Task: give the experimental result for InSb (F-43m, zincblende, heavy hole, along [111], 4 to 77 K).
Answer: hole mass 0.45 m_e